formula	thermal conductivity (measured) [W/(cm K)]
InSb (135 K)	0.48
Cr3C2	0.188
SnO2	0.29
Ga0.5Al0.5As	0.12